Measured properties

formula & method & electron mass [m_e] \\
\hline
GaN (average weighted mass) & experiment & 0.19 \\
GaAs (Gamma valley (conduction band minimum)) & experiment & 0.07 \\
Pb0.99Ge0.01Te (film, rhombohedral, cyclotron mass, T valley, B parallel c, spin up-up transition, n-type, transverse, 2 K) & experiment & 0.027 \\
ZnSe (F-43m, sphalerite) & experiment & 0.17 \\
Ge (density-of-states, per valley, indirect minimum) & experiment & 0.22 \\
ZnSe (298 K) & experiment & 0.14 \\
AlSb (F-43m, zincblende, conductivity) & experiment & 0.29 \\
InS & experiment & 0.4 \\
Si (light electrons (smaller of two masses)) & experiment & 0.19 \\
Cd3P2 & experiment & 0.05 \\
ZnTe (zincblende, density-of-states) & experiment & 0.13 \\
Mg2Ge (Fm-3m, density-of-states) & experiment & 0.18 \\
Mg2Sn (Fm-3m, density-of-states) & experiment & 1.17 \\
GaP (F-43m, zincblende, from fit with camel's back band structure, very high magnetic fields, transverse) & experiment & 0.25 \\
KTaO3 (Pm-3m, perovskite) & experiment & 0.69 \\
GaAs (F-43m, zincblende, density-of-states average) & experiment & 0.067 \\
GaAs (zone-centre valley) & experiment & 0.068 \\
SiC (P63mc, 6H, density-of-states) & experiment & 2.34 \\
CdTe (along [100], 1.8 K) & experiment & 0.094 \\
ZnO (film, bare mass) & experiment & 0.247 \\